Experimental results

According to lab measurements, CsAl(SO4)2(H2O)12 (298 K) has an elastic constant C12 of 15.39 GPa.
According to lab measurements, SnTe (cubic, 298 K) has an elastic constant C12 of 7.5 GPa.
According to lab measurements, Al (298 K) has an elastic constant C12 of 58.97 GPa.
According to lab measurements, Al70.4Pd21.2Mn8.4 (quasicrystal) has an elastic constant C12 of 67 GPa.
According to lab measurements, SiC (F-43m, 3C) has an elastic constant C12 of 133 GPa.
According to lab measurements, Sn (tetragonal, adiabatic, 378 K) has an elastic constant C12 of 63.8 GPa.
In the laboratory, NaF (cubic) shows an elastic constant C12 of 23.8 GPa.
In the laboratory, SrTiO3 (cubic perovskite) shows an elastic constant C12 of 103 GPa.
According to lab measurements, GaAs (F-43m, zincblende) has an elastic constant C12 of 53.4 GPa.
According to lab measurements, Li2SO4 (fcc, 920 K) has an elastic constant C12 of 18 GPa.
In the laboratory, TeO2 (P41212, paratellurite) shows an elastic constant C12 of 51.6 GPa.
According to lab measurements, Cu0.9541Zn0.0459 (298 K) has an elastic constant C12 of 119.2 GPa.